{"formula": "Al2O3 (α)", "source": "measured", "band gap [eV]": 9.0}